Values from experiment

| compound | reflectance [%], lab-measured |
|---|---|
| CaSO4(H2O)2 (at 83000 nm, gypsum, residual-ray band) | 31 |
| PtCu (at 480 nm, rhombohedral mineral, R1 of anisotropic section) | 59 |
| MnOOH (manganite (γ), in air, lower value of bireflectance) | 15 |
| Ag (at 3500 nm) | 98 |
| FeS2 (Pnnm, polycrystal, at 400 nm, marcasite, mean over grains, unpolarised, in air) | 40 |
| CdTe (F-43m, at 66667 nm, zincblende, reststrahlen peak at 150 cm-1, 273 K) | 78 |
| CoAsS (cobaltite, white light, natural mineral, mean value) | 53 |
| CaTiSiO5 (at 400 nm, titanite, mean, unpolarised light, polished section) | 11 |
| ZnAl2O4 (at 589 nm, gahnite) | 7.8 |
| Ti (at 300 nm, 25 deg incidence, bright metal surface, 298 K) | 29 |
| Os (at 546 nm, native osmium, hexagonal, R2, in air, natural mineral, may contain Ir and Ru) | 62 |
| W (at 308 nm) | 45 |
| Rh (at 1000 nm) | 84 |
| Co2CuS4 (at 650 nm, carrollite) | 44 |
| Cu7Te5 (at 580 nm, rickardite, R2 polarisation) | 18 |
| C (at 1e+06 nm, diamond, at 300 GHz, partly sample-dependent) | 17 |